Laboratory data

- ZnO (zincite, specific gravity of mineral): density (measured) 5.6 g/cm³
- ZrSiO4 (I41/amd, zircon, high (non-metamict) zircon, 298 K): density (measured) 4.7 g/cm³
- Au (native gold): density (measured) 19 g/cm³
- NbN (Fm-3m, δ, cubic, B1 (rock-salt), directly measured density): density (measured) 8.2 g/cm³
- Al(OH)3 (gibbsite, 298 K): density (measured) 2.4 g/cm³
- Ca3(PO4)2 (P21/c, α): density (measured) 2.8 g/cm³
- WO2 (δ, theoretical (X-ray) density): density (measured) 11 g/cm³
- LiF (extrapolated to 0 K, 0 K): density (measured) 2.6 g/cm³
- Ta5Si3 (I4/mcm, α, B3Cr5 type): density (measured) 13 g/cm³
- RbCl: density (measured) 2.8 g/cm³
- UB2 (P6/mmm, AlB2 type, theoretical (X-ray) density): density (measured) 13 g/cm³
- UO2(NH2O)2(H2O)3 (Pbcn): density (measured) 3.3 g/cm³
- CdS (greenockite, 298 K): density (measured) 4.8 g/cm³
- Al2O3 (R-3c, corundum, from specific gravity): density (measured) 4 g/cm³
- Cs4Ge4S10(H2O)4 (monoclinic, experimental density): density (measured) 3.1 g/cm³
- Ca4Si3O10(H2O)2 (trabzonite, measured specific gravity): density (measured) 2.9 g/cm³
- LaF3 (P-3c1, hexagonal): density (measured) 5.9 g/cm³
- Li2CdSiS4 (orthorhombic): density (measured) 2.9 g/cm³
- Nd2(SO4)3(H2O)8 (C2/c): density (measured) 2.9 g/cm³
- Cr0.5Li1.5VO4 (Fd-3m, spinel): density (measured) 3.6 g/cm³
- Ti (specific gravity 60/60 F, 289 K): density (measured) 4.5 g/cm³
- PbTeF6 (powder, monoclinic, calculated from lattice parameters): density (measured) 6 g/cm³
- Ce (α (cubic)): density (measured) 8.2 g/cm³
- Ca12Al14O33 (cubic): density (measured) 2.7 g/cm³
- Fe3(PO4)2(H2O)8 (vivianite, mineral, given as specific gravity): density (measured) 2.7 g/cm³
- ScBO3: density (measured) 3.5 g/cm³
- KLi2BO3 (Pnma, directly measured density): density (measured) 2.2 g/cm³
- Cu2ZnGeSe4 (tetragonal): density (measured) 5.5 g/cm³
- CuNdPbS3 (calculated from lattice parameters): density (measured) 6 g/cm³
- (PNF2)3 (Pnma, orthorhombic): density (measured) 2.2 g/cm³
- Cd2Re2O7 (Fd-3m, pyrochlore): density (measured) 8.8 g/cm³
- (NbO2)4P2O7 (obtained by heating to 1000 C): density (measured) 4 g/cm³